Task: give the experimental result for V (for H).
Answer: activation energy of diffusion 40 meV

Q: What activation energy of diffusion has been measured for Ti1.2Mn1.8H3 (for H)?
A: 225 meV.

Task: give the experimental result for Mg2NiH0.22 (α, for H, 300 to 400 K).
Answer: activation energy of diffusion 275 meV

Q: What activation energy of diffusion has been measured for Ti64Co28Fe4H91.1 (Fd-3m, E93, for H, 210 to 290 K)?
A: 225 meV.